As measured, ThC (cubic, theoretical) is found to have a density of 10.67 g/cm³.
Au (initial density of shock-compression samples) was studied experimentally, and its density equals 19.3 g/cm³.
As measured, In2.1Pb4Bi3.9Se13 (calculated from X-ray cell) is found to have a density of 7.626 g/cm³.
As measured, U3O8 (β) is found to have a density of 8.38 g/cm³.
MnHo2S4 (MnY2S4 type) was studied experimentally, and its density equals 5.71 g/cm³.
Ta2O5 was studied experimentally, and its density equals 8.3 g/cm³.
SnO (given as specific gravity) was studied experimentally, and its density equals 6.45 g/cm³.
As measured, U (α, 298 K) is found to have a density of 19.05 g/cm³.
Co(UO2)2(AsO4)2(H2O)8 (P4/nmm, meta-kirchheimerite, from X-ray cell) was studied experimentally, and its density equals 3.8 g/cm³.
As measured, Ba(ClO4)2(H2O)3 is found to have a density of 2.87 g/cm³.
As measured, CsLuO2 is found to have a density of 7.8 g/cm³.
As measured, RbCr(SO4)2(H2O)12 is found to have a density of 1.946 g/cm³.
As measured, La0.9Ca0.1MnO3 (powder, orthorhombic perovskite) is found to have a density of 6.57 g/cm³.
As measured, NaSr4(BO3)3 (Ia-3d, powder, X-ray density) is found to have a density of 4.203 g/cm³.
As measured, AgMg (beta', 450 K) is found to have a density of 5.975 g/cm³.
CaMg(CO3)2 (R-3, dolomite) was studied experimentally, and its density equals 2.87 g/cm³.